Reported measurements

ZrO2 (alternative value given) | measured | melting point 2715 °C
Fe48S52 (pyrrhotite) | measured | melting point 1190 °C
ZnGa2O4 (spinel) | measured | melting point 1900 °C
N2 (solid) | measured | melting point -209.96 °C
CoMo (incongruent) | measured | melting point 1500 °C
Na2CO3(H2O)10 (incongruent, melts in its own crystal water) | measured | melting point 32 °C
VC (cubic) | measured | melting point 2730 °C
Cd4SiSe6 (incongruent) | measured | melting point 1143 °C